Experimental results

formula & method & diffusion coefficient [cm²/s] \\
\hline
Ti (α, for N, 1123 K) & experiment & 1.81e-11 \\
Si (high donor concentration, 2e20 cm-3, for As, 1173 K) & experiment & 8e-15 \\
Cr0.088Ni0.40Co0.51 (fcc, main ternary interdiffusion coefficient, Co solvent-fixed frame, for Cr, 1573 K) & experiment & 1.09e-09 \\
La0.8Sr0.2MnO3 (tracer diffusion coefficient D*, for O, 1273 K) & experiment & 6.6e-13 \\